Values from experiment

By experiment, one obtains for Ir (from specific gravity) a density of 22.42 g/cm³.

By experiment, one obtains for CsHgPrSe3 (orthorhombic, calculated from X-ray cell, 153 K) a density of 6.153 g/cm³.

Measurements on Si5.3Al0.7O0.7N7.3 (ceramic, β-sialon, hot-pressed) yield a density of 3.16 g/cm³.

Measurements on Ni0.674Cr0.326 (Ni-30 wt% Cr, 296 K) yield a density of 8.1 g/cm³.

Measurements on NiTi (martensite) yield a density of 6.45 g/cm³.

By experiment, one obtains for ThCl4 (298 K) a density of 4.62 g/cm³.

Measurements on Cu2Se (berzelianite, cubic, X-ray density, 443 K) yield a density of 6.835 g/cm³.

By experiment, one obtains for Pu (η, face-centred tetragonal, phase stable 450-472 C) a density of 16 g/cm³.

Measurements on Cu(BF4)2(H2O)6 (monoclinic) yield a density of 2.253 g/cm³.

By experiment, one obtains for U2Ni2Si7 (Cmmm, powder) a density of 7.92 g/cm³.

By experiment, one obtains for Pb6Sn2FeSb2S14 (potosiite, calculated from cell) a density of 6.2 g/cm³.

Measurements on C (Fd-3m, diamond, calculated from X-ray cell) yield a density of 3.514 g/cm³.